Values from experiment

FeSi1.92Ge0.08 (film, β (orthorhombic), thin film on strain-relaxed Si0.93Ge0.07/Si) by measurement -> smallest direct gap 0.83 eV
As2S3 (absorption) by measurement -> smallest direct gap 2.8 eV
In2Se3 (direct) by measurement -> smallest direct gap 1.42 eV
Si (Γ25'v to Γ15c transition) by measurement -> smallest direct gap 3.4 eV
Si (zone centre, Γ25' to Γ15) by measurement -> smallest direct gap 3.2 eV
GaP (77 K) by measurement -> smallest direct gap 2.88 eV
CdGa2S4 (I-4, optical absorption) by measurement -> smallest direct gap 3.44 eV
AlAs (F-43m, zincblende, transmission, 300 K) by measurement -> smallest direct gap 3.14 eV
Ba0.5Sr0.5Nb2O6 (photoelectrolysis quantum efficiency) by measurement -> smallest direct gap 4.4 eV
In2S3 (β, optical, 300 K) by measurement -> smallest direct gap 2.03 eV
Ga2O3 (β) by measurement -> smallest direct gap 4.76 eV